Experiment gives LuF3 (at 589 nm, greatest principal value) a refractive index of 1.588.

Experiment gives Mg3Al2Si3O12 (at 589 nm, pyrope, natural mineral) a refractive index of 1.714.

Experiment gives BaF2 (at emission peak, 220 or 310 nm) a refractive index of 1.5.

Experiments find that CaHBO3 (at 589 nm, sibirskite, least principal value) has a refractive index of 1.555.

Experiment gives KAl4(AsO4)3(OH)4(H2O)6.5 (at 589 nm, alumopharmacosiderite) a refractive index of 1.565.

Experiments find that KAlSi3O8 (P-1, at 589 nm, microcline, natural, Pontiskalk, middle principal value) has a refractive index of 1.5218.

Experiments find that MgCO3(H2O)3 (Pmmm, at 589 nm, orthorhombic, middle principal value) has a refractive index of 1.501.

Experiments find that Sr(NO2)2(H2O) (at 589 nm, hexagonal) has a refractive index of 1.588.

Experiment gives MgSO3(H2O)6 (at 589 nm, hexagonal, along c) a refractive index of 1.464.

Experiments find that SrPd(CN)4(H2O)5 (at 589 nm, greatest principal value) has a refractive index of 1.612.

Experiment gives Lu2SiO5 (C2/c, mean index) a refractive index of 1.82.

Experiment gives Zn0.5Mg0.5Ga2O4 (at 300 nm, spinel) a refractive index of 2.013.

Experiments find that Mg2SiO4 (at 589 nm, olivine, middle principal value) has a refractive index of 1.651.

Experiments find that KFe3(SO4)2(OH)6 (at 589 nm, jarosite, along c) has a refractive index of 1.72.

Experiments find that PbO (at 589 nm, biaxial crystal, least principal value) has a refractive index of 2.512.

Experiment gives CaF2 (at 643.85 nm, 293 K) a refractive index of 1.4327.

Experiment gives K2Mg2(SO4)3 (P213, at 589 nm, langbeinite) a refractive index of 1.5347.

Experiment gives Al2(OH)3AsO4(H2O)3 (at 589 nm, middle principal value) a refractive index of 1.544.

Experiment gives InSb (at 3500 nm) a refractive index of 4.02.

Experiments find that Ba0.75Sr0.25Nb2O6 (P4bm, at 632.8 nm, in the basal plane) has a refractive index of 2.3144.

Experiment gives LiInS2 (at 1600 nm, along a) a refractive index of 2.1463.

Experiments find that Co (at 500 nm, hcp) has a refractive index of 1.93.

Experiment gives Na1.28Ca2.72Al5.04Si6.96O24.68Cl0.32 (at 600 nm, scapolite, natural mineral, along c) a refractive index of 1.5564.

Experiments find that Al2(OH)3(PO4)(H2O) (Pna21, at 589 nm, senegalite, least principal value) has a refractive index of 1.562.